When CaF2 (film, (111) face, with Si, CaF2's edge is higher) is measured, the size of the conduction band offset is 2.3 eV.

Researchers measured Si (thermally grown amorphous oxide on silicon, approximate, with SiO2, SiO2's edge is higher) and found that its size of the conduction band offset is 3.2 eV.

Researchers measured AlN ((000-1) face, InN on AlN(000-1), with InN) and found that its size of the conduction band offset is 2.4 eV.

Researchers measured Si (average, amorphous or crystalline overlayers on (111), with Ge) and found that its size of the conduction band offset is 0.16 eV.

When Al2O3 ((001) face, face is that of the Si substrate, with Si) is measured, the size of the conduction band offset is 2.78 eV.

When Si3N4 (amorphous, film, with SiO2, SiO2's edge is higher) is measured, the size of the conduction band offset is 1.1 eV.

When ZnO (film, ZnO grown by plasma-enhanced MBE, with AlN, AlN's edge is higher) is measured, the size of the conduction band offset is 3.3 eV.

Researchers measured Si (electron tunnelling barrier, Si to thermal gate oxide, approximate, with SiO2, SiO2's edge is higher) and found that its size of the conduction band offset is 3.1 eV.

When GaAs (zero-field barrier minus GaAs gap of 1.42 eV, with Lu2O3, Lu2O3's edge is higher) is measured, the size of the conduction band offset is 2.1 eV.

When GaN (film, with SiO2) is measured, the size of the conduction band offset is 3.65 eV.

Researchers measured InSb ((110) face, amorphous Si overlayer, with Si) and found that its size of the conduction band offset is 0.94 eV.

When In0.52Al0.48As (with InP, In0.52Al0.48As's edge is higher) is measured, the size of the conduction band offset is 0.3 eV.